Values from experiment

composition, source, linear thermal expansion coefficient [10⁻⁶/K]
Ga (approximate mean), lab-measured, 18
"B4C (polycrystal, 298 to 1273 K)", lab-measured, 5.5